Values from experiment

[measured] FeTa2O6 (at 400 nm, tapiolite, mean over grains, unpolarised, in air, natural mineral): reflectance = 16.5 %
[measured] Ag2AsS2 (P2/c, at 640 nm, dervillite, average of R1 and R2): reflectance = 20.9 %
[measured] Si (at 495.9 nm): reflectance = 39 %
[measured] Ni (film, at 650 nm, electrolytically deposited): reflectance = 66.6 %
[measured] Cu (at 2000 nm, polished, near-normal incidence): reflectance = 95.5 %
[measured] Al (film, at 400 nm): reflectance = 92.4 %
[measured] Cu6SnMoS8 (at 469 nm, hemusite): reflectance = 23.4 %
[measured] Al (film, at 5000 nm, evaporated film): reflectance = 97.7 %
[measured] Au (film, at 582 nm): reflectance = 88.2 %
[measured] Fe (at 250 nm): reflectance = 38 %
[measured] Cr (film, at 617 nm): reflectance = 55.1 %
[measured] Ir (at 2000 nm): reflectance = 86 %